Measured properties

According to lab measurements, MnSi (B20, 298 K) has a formation enthalpy of -14 kcal/mol. According to lab measurements, ZnCl2 has a formation enthalpy of -97 kcal/mol. According to lab measurements, LiBr(H2O)2 (298 K) has a formation enthalpy of -230 kcal/mol. In the laboratory, ThP (298 K) shows a formation enthalpy of -83 kcal/mol. In the laboratory, Co(NO3)2(H2O)6 shows a formation enthalpy of -530 kcal/mol. In the laboratory, LuI3 (298 K) shows a formation enthalpy of -133 kcal/mol. According to lab measurements, CaMoO4 (298 K) has a formation enthalpy of -370 kcal/mol. According to lab measurements, Re3As7 (298 K) has a formation enthalpy of -23 kcal/mol. According to lab measurements, Rb2O2 has a formation enthalpy of -118 kcal/mol. According to lab measurements, Al2O3(H2O) (boehmite, 298 K) has a formation enthalpy of -471 kcal/mol. In the laboratory, Ca3N2 shows a formation enthalpy of -112 kcal/mol. According to lab measurements, MnV2O6 (298 K) has a formation enthalpy of -478 kcal/mol. In the laboratory, S (β, 298 K) shows a formation enthalpy of 0.082 kcal/mol. According to lab measurements, NH4N(NO2)2 (solid) has a formation enthalpy of -36 kcal/mol. In the laboratory, KBrO4 (298 K) shows a formation enthalpy of -69 kcal/mol. In the laboratory, Zr(HPO4)2 (ζ, from sample refluxed in 12 M H3PO4 for 330 h, 298 K) shows a formation enthalpy of -756 kcal/mol. According to lab measurements, YbCl3 (298 K) has a formation enthalpy of -229 kcal/mol. According to lab measurements, Sr(OH)2(H2O) (298 K) has a formation enthalpy of -302 kcal/mol. According to lab measurements, Na2Ca3Si6O16 (crystalline, not glass, 298 K) has a formation enthalpy of -2000 kcal/mol. In the laboratory, ThCl4(H2O)2 (298 K) shows a formation enthalpy of -437 kcal/mol. According to lab measurements, BaO (Fm-3m, rock-salt, 298 K) has a formation enthalpy of -133 kcal/mol. According to lab measurements, MgF2 (298.15 K) has a formation enthalpy of -268 kcal/mol. According to lab measurements, MnCO3 (MgCO3 type, 298 K) has a formation enthalpy of -214 kcal/mol. In the laboratory, Zn2Fe(CN)6 (298 K) shows a formation enthalpy of 49 kcal/mol. According to lab measurements, BaCN2 (298 K) has a formation enthalpy of -64 kcal/mol. In the laboratory, Na2HPO3 (291 K) shows a formation enthalpy of -335 kcal/mol. According to lab measurements, K2S2O7 has a formation enthalpy of -475 kcal/mol. In the laboratory, Sb2S3 (antimonite, 298 K) shows a formation enthalpy of -35 kcal/mol. According to lab measurements, FeS (298 K) has a formation enthalpy of -23 kcal/mol. According to lab measurements, BaI2 has a formation enthalpy of -140 kcal/mol. In the laboratory, WCl4 shows a formation enthalpy of -112 kcal/mol. In the laboratory, Na2Mn(SO4)2(H2O)2 (298 K) shows a formation enthalpy of -733 kcal/mol.